Measured properties

According to lab measurements, CeRu2H4 (3d5/2, relative to Fermi level, for Ce) has a core-level binding energy of 885.5 eV. In the laboratory, Hf (3s, for Hf) shows a core-level binding energy of 2601 eV. In the laboratory, PdO (O 1s, average of database entries, for O) shows a core-level binding energy of 529.4 eV. In the laboratory, CsI (3p1/2, for I) shows a core-level binding energy of 932.8 eV. In the laboratory, Au (N5 (4d5/2), for Au) shows a core-level binding energy of 334 eV. According to lab measurements, SiO2 (film, 2p, sputtered without oxygen flow, slightly O-deficient, C 1s at 285.01 eV, for Si) has a core-level binding energy of 103.79 eV. According to lab measurements, BaHf0.5Ti0.5O3 (film, 4f7/2, for Hf) has a core-level binding energy of 17.1 eV. In the laboratory, U3O7 (O 1s, average of database entries, for O) shows a core-level binding energy of 529.9 eV. In the laboratory, KI (4p, for I) shows a core-level binding energy of 122.1 eV. According to lab measurements, Pd (3d5/2, bulk component, Pd(100) under O2 and CO gas, for Pd) has a core-level binding energy of 334.9 eV. In the laboratory, Au (4f7/2, spectrometer calibration line, for Au) shows a core-level binding energy of 84 eV. According to lab measurements, AgIO4 (powder, 3d3/2, for Ag) has a core-level binding energy of 373.6 eV. According to lab measurements, Cd (3s, for Cd) has a core-level binding energy of 772 eV. According to lab measurements, WC (film, 4f5/2, sputtered film, for W) has a core-level binding energy of 33.9 eV. In the laboratory, Ho (4d, doublet unresolved, for Ho) shows a core-level binding energy of 160 eV. According to lab measurements, In2S3 (S 2p, C 1s = 285 eV reference, for S) has a core-level binding energy of 162.2 eV.